Task: give the experimental result for MnCO3 (R-3c, rhodochrosite, with weak ferromagnetism).
Answer: magnetic order antiferromagnetic

Q: What magnetic order has been measured for CrBr3?
A: ferromagnetic.

Q: What magnetic order has been measured for SrFe0.7Co0.3O2.5 (powder, brownmillerite, moments along c axis)?
A: antiferromagnetic.

Task: give the experimental result for ErP (NaCl type).
Answer: magnetic order antiferromagnetic

Task: give the experimental result for ErVO3 (orthorhombic).
Answer: magnetic order antiferromagnetic

Task: give the experimental result for Tb2O2SO4 (orthorhombic).
Answer: magnetic order antiferromagnetic

Q: What magnetic order has been measured for SmFe10SiC0.5 (I41/amd, BaCd11 type)?
A: ferromagnetic.

Q: What magnetic order has been measured for CeRh0.25Pd0.75Sn?
A: antiferromagnetic.

Q: What magnetic order has been measured for PtU (Cmcm, powder, CrB type)?
A: ferromagnetic.

Task: give the experimental result for RbFeF4 (Pca21).
Answer: magnetic order antiferromagnetic

Q: What magnetic order has been measured for KFe1.5Se2 (122 phase, rhombus iron vacancy order, stripe order)?
A: antiferromagnetic.

Q: What magnetic order has been measured for FeCr2O4?
A: ferrimagnetic.

Task: give the experimental result for LaCoPO.
Answer: magnetic order ferromagnetic

Task: give the experimental result for CrCl2 (orthorhombic).
Answer: magnetic order antiferromagnetic

Q: What magnetic order has been measured for ErRh4B4 (body-centred tetragonal, coexists with superconductivity)?
A: antiferromagnetic.

Q: What magnetic order has been measured for HoRh4B4 (tetragonal)?
A: ferromagnetic.

Q: What magnetic order has been measured for Ca2Fe1.33Mn0.67O5 (brownmillerite, G-type)?
A: antiferromagnetic.

Q: What magnetic order has been measured for CuCr2Te4?
A: ferromagnetic.

Q: What magnetic order has been measured for CoAl0.5Fe1.5O4 (Fd-3m, spinel)?
A: ferrimagnetic.

Task: give the experimental result for NaFe3(SO4)2(OH)6 (jarosite, planar 120 degree structure).
Answer: magnetic order antiferromagnetic

Task: give the experimental result for La0.5Ca0.5MnO3 (CE type, charge ordered, low-temperature state).
Answer: magnetic order antiferromagnetic

Q: What magnetic order has been measured for HoP?
A: ferromagnetic.

Task: give the experimental result for UNiSn (F-43m, MgAgAs type).
Answer: magnetic order antiferromagnetic

Q: What magnetic order has been measured for Cu2MnAl (Heusler, atomically ordered state)?
A: ferromagnetic.

Task: give the experimental result for CeCu2Ge2 (polycrystal, zero pressure).
Answer: magnetic order antiferromagnetic

Task: give the experimental result for NdFeO3 (G-type Fe sublattice, small ferromagnetic component from spin canting).
Answer: magnetic order antiferromagnetic

Q: What magnetic order has been measured for URhGe (itinerant)?
A: ferromagnetic.

Task: give the experimental result for Fe1.2Ti0.8O3 (R-3, polycrystal, ilmenite, 78 K).
Answer: magnetic order ferrimagnetic

Q: What magnetic order has been measured for La0.7Sr0.2Ag0.1MnO3 (powder, rhombohedral perovskite)?
A: ferromagnetic.

Q: What magnetic order has been measured for Fe3O4 (magnetite, spinel)?
A: ferrimagnetic.

Task: give the experimental result for MnO (B1 with small distortion below the Néel temperature).
Answer: magnetic order antiferromagnetic

Task: give the experimental result for KNiF3 (perovskite).
Answer: magnetic order antiferromagnetic